What is the bandgap of IrSiZr? It has none, as it is a metal. MgSiN2 is an insulator. Its bandgap is around 5.6 eV.